{"formula": "Mg2Cu", "source": "measured", "heat of fusion [kJ/mol]": 36}
{"formula": "Sn", "source": "measured", "heat of fusion [kJ/mol]": 7.5}